Values from experiment

As measured, Fe (Im-3m, α, for B) is found to have an activation energy of diffusion of 79.56 kJ/mol. U (α, for U, 773 to 923 K) was studied experimentally, and its activation energy of diffusion equals 167.5 kJ/mol. As measured, Zr (P63/mmc, α (hcp), for O) is found to have an activation energy of diffusion of 196.6 kJ/mol. As measured, Cu0.454Ni0.546 (polycrystal, for Ni, 1258 to 1483 K) is found to have an activation energy of diffusion of 279.7 kJ/mol. Hf (β, for O, 2088 to 2403 K) was studied experimentally, and its activation energy of diffusion equals 171 kJ/mol. KCl (for Cu, 620 to 920 K) was studied experimentally, and its activation energy of diffusion equals 118 kJ/mol. Fe0.887Si0.113 (polycrystal, for Fe, 1073 to 1573 K) was studied experimentally, and its activation energy of diffusion equals 213.9 kJ/mol. As measured, RbI (for Kr, 450 to 610 K) is found to have an activation energy of diffusion of 136 kJ/mol.